{"formula": "TiS1.7Se0.3", "source": "lab-measured", "unit cell": "a = 3.419 Å, c = 5.747 Å"}
{"formula": "CaSnO3 (orthorhombic perovskite)", "source": "lab-measured", "unit cell": "a = 5.519 Å, b = 5.668 Å, c = 7.885 Å"}
{"formula": "Na2CO3(H2O)7", "source": "lab-measured", "unit cell": "a = 19.491 Å, b = 7.008 Å, c = 14.477 Å"}
{"formula": "Cd(OH)2 (powder, γ, monoclinic Im)", "source": "lab-measured", "unit cell": "a = 5.67 Å, b = 10.25 Å, c = 3.41 Å"}
{"formula": "CoTi (Pm-3m, CsCl type)", "source": "lab-measured", "unit cell": "a = 2.995 Å"}
{"formula": "Li3K2BP4O14 (orthorhombic)", "source": "lab-measured", "unit cell": "a = 24.044 Å, b = 13.902 Å, c = 6.874 Å"}
{"formula": "AgHgSI (low-temperature modification, orthorhombic)", "source": "lab-measured", "unit cell": "a = 10.159 Å, b = 4.648 Å, c = 9.849 Å"}
{"formula": "TiS1.5Se0.5", "source": "lab-measured", "unit cell": "a = 3.432 Å, c = 5.78 Å"}
{"formula": "PuCo2 (Fd-3m, Cu2Mg type)", "source": "lab-measured", "unit cell": "a = 7.081 Å"}
{"formula": "Ca3Si(OH)6(CO3)(SO4)(H2O)12 (thaumasite, 180 K)", "source": "lab-measured", "unit cell": "a = 11.029 Å, c = 10.383 Å"}
{"formula": "MnMoO4 (α)", "source": "lab-measured", "unit cell": "b = 9.532 Å"}
{"formula": "Gd14Si9O39 (P63/m, apatite)", "source": "lab-measured", "unit cell": "a = 9.45 Å, c = 6.87 Å"}